Reported measurements

- Ag (75 K): elastic constant C11 (experimental) 130.54 GPa
- MgO: elastic constant C11 (experimental) 293 GPa
- CdF2 (Fm-3m, fluorite, 295 K): elastic constant C11 (experimental) 184 GPa
- CaCO3 (R-3c, calcite, 298 K): elastic constant C11 (experimental) 144.5 GPa
- Nb0.484Mo0.516 (Im-3m, bcc, 300 K): elastic constant C11 (experimental) 363.6 GPa
- LiTaO3 (298 K): elastic constant C11 (experimental) 233 GPa
- BaTiO3 (ceramic, poled ceramic, poling axis = 3): elastic constant C11 (experimental) 150 GPa
- Ag (cubic, adiabatic, 298 K): elastic constant C11 (experimental) 124 GPa